Laboratory data

Ga2Sc (Hg2K type) | measured | unit cell a = 6.614 Å, b = 4.14 Å, c = 7.914 Å
Ba(Nd0.67W0.33)O3 (Fm-3m, (NH4)3FeF6 type) | measured | unit cell a = 8.513 Å
Fe4(AsO4)2O3 (angelellite) | measured | unit cell a = 6.461 Å, b = 6.594 Å, c = 5.036 Å
GaSe (layered) | measured | unit cell a = 3.76 Å
ScPO4 (pretulite) | measured | unit cell a = 6.589 Å, c = 5.806 Å
Si3N4 (β) | measured | unit cell c = 2.917 Å
PbS (Fm-3m, NaCl type) | measured | unit cell a = 5.931 Å
Ca10(SiO4)3(SO4)3F2 (apatite) | measured | unit cell a = 9.43 Å, c = 6.93 Å
KRbMnF4 (tetragonal) | measured | unit cell c = 13.66 Å
Ca2SiO4 (γ, Pbnm setting) | measured | unit cell a = 5.081 Å, b = 11.224 Å, c = 6.778 Å
Bi0.96Li0.02FeO3 (R3c, powder, rhombohedral R3c, nominal composition) | measured | unit cell a = 5.58 Å, c = 13.874 Å
Ag3SbS3 (pyrargyrite) | measured | unit cell a = 11.02 Å, c = 8.73 Å
Pb2La8Si6O26 (apatite) | measured | unit cell a = 9.71 Å, c = 7.2 Å
BaRuO3 (ceramic, 4H) | measured | unit cell a = 5.73 Å, c = 9.5 Å
Ca2Al2.884Fe0.116Si3O12(OH) (zoisite, synthetic, 298 K) | measured | unit cell a = 16.196 Å, b = 5.558 Å, c = 10.04 Å
Be12Ti (I4/mmm, D2b, alternative cell to larger D2a cell) | measured | unit cell a = 7.35 Å, c = 4.19 Å